[measured] InAs (at 517 nm): refractive index = 4.56
[measured] Sc2O3 (at 550 nm): refractive index = 1.88
[measured] K3.676Na0.286Ca0.099Al4.254Fe0.014Si11.759O32 (at 589 nm, orthoclase, natural mineral, least principal value): refractive index = 1.5188
[measured] YCO3OH (at 589 nm): refractive index = 1.596